TlCl (403 to 663 K) by measurement -> activation energy of ionic conduction 0.72 eV
Li6BaLa2Ta2O12 (I213, garnet, for Li) by measurement -> activation energy of ionic conduction 0.4 eV
LiNbO3 (protonic, congruent, undoped, for H) by measurement -> activation energy of ionic conduction 1.1 eV
KBO2 (superionic phase above 930 K, from log(sigma T) vs 1/T, for K) by measurement -> activation energy of ionic conduction 0.4 eV
Li7P3S11 (crystalline, synthesised in acetonitrile, annealed at 260 C, for Li) by measurement -> activation energy of ionic conduction 0.24 eV
Cu2Se (Fm-3m, β, antifluorite, ion migration activation energy, high-temperature superionic phase, for Cu) by measurement -> activation energy of ionic conduction 0.14 eV
H5Sb5P2O20(H2O)7 (for H) by measurement -> activation energy of ionic conduction 0.4 eV
H2O (ice, static (dc) conductivity, for H, 213 to 273 K) by measurement -> activation energy of ionic conduction 0.7 eV
Tl4Cl6 (extrinsic, below 450 K, from log(sigma T) vs 1/T, for Tl) by measurement -> activation energy of ionic conduction 0.51 eV
AgI (polycrystal, α, 493 to 803 K) by measurement -> activation energy of ionic conduction 0.051 eV
RbBr (extrinsic, low-temperature region, for Rb) by measurement -> activation energy of ionic conduction 0.97 eV
Cu2Se (Fm-3m, high-temperature cubic antifluorite, for Cu) by measurement -> activation energy of ionic conduction 0.14 eV
AgAsS2 (amorphous, bulk glass, dark, for Ag) by measurement -> activation energy of ionic conduction 0.55 eV
NaAl11O17 (beta-alumina, for Na) by measurement -> activation energy of ionic conduction 0.13 eV
Ce0.9Gd0.1Mn0.01O2 (Fm-3m, ceramic, fluorite, bulk (grain) conduction, in air, oxygen-deficient O2-delta, for O, 673 to 1073 K) by measurement -> activation energy of ionic conduction 0.97 eV
Al4.8Si1.2O9.6 (mullite, approximate, from modulus peak, attributed to impurity ions (extrinsic), 473 to 1073 K) by measurement -> activation energy of ionic conduction 1 eV
Ce0.9Gd0.1O1.95 (Fm-3m, ceramic, fluorite, for O, 773 to 973 K) by measurement -> activation energy of ionic conduction 0.64 eV